As measured, W12.64Mo1.36O41 is found to have a unit cell of a = 23.939 Å, b = 3.966 Å, c = 16.729 Å.